Experiment gives Mg1.2Fe1.6Sn0.2O4 (Fd-3m, spinel) a unit cell of a = 8.45 Å.

Experiment gives B50Ti1.87 (P42/nnm, I-tetragonal boron type) a unit cell of a = 8.83 Å, c = 5.07 Å.